Reported measurements

When Ti0.615V0.385 (β (bcc)) is measured, the elastic constant C44 is 40.95 GPa. When Ag (75 K) is measured, the elastic constant C44 is 50.28 GPa. Researchers measured Si3N4 (P63/m, β, pressureless sintered polycrystal, single-crystal constants derived from X-ray elastic constants via Kröner model) and found that its elastic constant C44 is 106 GPa. When AlPO4 (berlinite, approximately constant field) is measured, the elastic constant C44 is 42.9 GPa. Researchers measured Co (hexagonal, 293 K) and found that its elastic constant C44 is 78.3 GPa. When KH2AsO4 (tetragonal, 293 K) is measured, the elastic constant C44 is 12 GPa. Researchers measured Cu3Au (Pm-3m, L1_2, 298 K) and found that its elastic constant C44 is 68 GPa. When InSe is measured, the elastic constant C44 is 12 GPa. Researchers measured InAs (F-43m, zincblende, n-type, at 15 MHz, 298 K) and found that its elastic constant C44 is 39.59 GPa. Researchers measured U (α-U) and found that its elastic constant C44 is 124 GPa. When Fe0.940Si0.060 (cubic, adiabatic, 298 K) is measured, the elastic constant C44 is 121.5 GPa. When K2Pt(CN)4Br0.3(H2O)3 (zero sound, protonated, tetragonal, 290 K) is measured, the elastic constant C44 is 6.4 GPa.